Measurements on Fe (fcc, for Ni) yield an activation energy of diffusion of 2.9054 eV.